{"formula": "V11Ge8 (orthorhombic)", "source": "experimental", "density [g/cm³]": 6.89}
{"formula": "FeAsO4(H2O)2 (scorodite)", "source": "experimental", "density [g/cm³]": 3.18}